{"formula": "Mg2SiO4 (wadsleyite (β))", "source": "experimental", "elastic constant C44 [GPa]": 111.2}
{"formula": "PbMoO4 (wulfenite, 298 K)", "source": "experimental", "elastic constant C44 [GPa]": 26.4}